[lab-measured] AlN (film, AlN grown on GaN, MBE on SiC, with GaN): size of the valence band offset = 0.5 eV
[lab-measured] InN (with Ga2O3): size of the valence band offset = 0.55 eV
[lab-measured] GaSe (amorphous Si on cleaved GaSe, with Si, Si's edge is higher): size of the valence band offset = 0.74 eV
[lab-measured] AlAs (with GaAs): size of the valence band offset = 0.42 eV
[lab-measured] GaN (GaN/InN order; depends on growth order, with InN): size of the valence band offset = 0.59 eV
[lab-measured] In0.52Al0.48As (lattice-matched, type II, with InP, In0.52Al0.48As's edge is higher): size of the valence band offset = 0.155 eV
[lab-measured] CdSe (amorphous Si on cleaved CdSe, staggered gaps, with Si): size of the valence band offset = 1.2 eV
[lab-measured] InAs (broken-gap lineup; from measured gap break plus InAs gap, with GaSb, GaSb's edge is higher): size of the valence band offset = 0.51 eV